Experimental results

composition, source, refractive index
"As10Se90 (amorphous, at 5000 nm)", measured, 2.48
Bi12SiO20, measured, 2.54
"BaSO4 (at 589 nm, barite, single value)", measured, 1.64
"SiO2 (amorphous, infrared)", measured, 1.46
KCl (at 577 nm), measured, 1.4899
"RbBr (at 2000 nm, cubic)", measured, 1.532
Hg2Br2 (along c), measured, 2.98
"BaTiO3 (at 514 nm, tetragonal, along c)", measured, 2.424
"LiNbO3 (film, at 632.8 nm, liquid phase epitaxy on Z-cut LiTaO3, along c)", measured, 2.191
"TiO2 (I41/amd, at 589 nm, anatase, natural mineral)", measured, 2.6
"Al2SiO5 (Pnnm, at 589 nm, andalusite, average of the mineral's range, middle principal value)", measured, 1.638
"Mg(OH)2 (at 589 nm, along c)", measured, 1.5853
"(NH4)2SO4 (at 431 nm, least principal value, 353 K)", measured, 1.5287
"LiNbO3 (at 633 nm, rhombohedral, 3m, in the basal plane)", measured, 2.286
"CuO(UO3)(H2O)2 (at 589 nm, vandenbrandite, middle principal value)", measured, 1.78
"TaSi2 (P6222, at 400 nm, C40, along c)", measured, 2.241
Sn (at 589.3 nm), measured, 1.5
"Al2O3 (film, at 500 nm)", measured, 1.63
"Sb (at 11000 nm, thin-film databook value)", measured, 5.1
"ZrO2 (film, cubic, deposited at 300 C, baked at 450 C)", measured, 1.94
"RbSc(SO4)2 (at 589 nm, greatest principal value)", measured, 1.553
"TiO2 (P42/mnm, at 589 nm, rutile, natural crystal, in the basal plane)", measured, 2.616
"CaS5(CaS2O3)(Ca(OH)2)6(H2O)20 (P21/c, at 589 nm, bazhenovite, greatest principal value)", measured, 1.697
"Mg3Al2(SiO4)3 (Ia-3d, at 589 nm, pyrope garnet, end-member value)", measured, 1.713